Reported measurements

As measured, CuV2O5 (Cm, ε, monoclinic, approximate) is found to have a Néel temperature of 125 K.